composition	melting point (experimental) [°C]
CsN3 (tetragonal)	326
MgSiO3 (pyroxene)	1580
K2TeCl2O2 (incongruent)	728
Pr2O3	2200
Cr23C6 (face-centred cubic)	1550
TiN (cubic fcc)	2950
Sm3In5S12 (incongruent)	1020
TlPbI3	346